TeO2 (along [101]) by measurement -> longitudinal speed of sound 3.64 km/s
C (diamond, along [100], 293 K) by measurement -> longitudinal speed of sound 17.5 km/s
CoTiO3 (R-3, polycrystal, ilmenite structure) by measurement -> longitudinal speed of sound 7.37 km/s
Al2O3 (ceramic, sample density 3.95 g/cm3) by measurement -> longitudinal speed of sound 10.79 km/s
(Mn0.06Fe0.74Mg0.13Ca0.07)3Al2Si3O12 (Ia-3d, garnet, along [100]) by measurement -> longitudinal speed of sound 8.36 km/s